LaS (298 K) by measurement -> standard entropy 17 cal/(mol K)
MnO2 (nonstoichiometric compound, 298 K) by measurement -> standard entropy 12.7 cal/(mol K)
Co(NH3)5Cl3 (298 K) by measurement -> standard entropy 87.5 cal/(mol K)
GaP (298 K) by measurement -> standard entropy 12.5 cal/(mol K)
PbSiO3 (298 K) by measurement -> standard entropy 27 cal/(mol K)
PH4Br (298 K) by measurement -> standard entropy 26.3 cal/(mol K)
Co (298 K) by measurement -> standard entropy 7 cal/(mol K)
PbSO4 (anglesite, 298 K) by measurement -> standard entropy 35.5 cal/(mol K)